Measured properties

Experiments find that UO2 (on heating, 673 to 1073 K) has a linear thermal expansion coefficient of 11.1 10⁻⁶/K.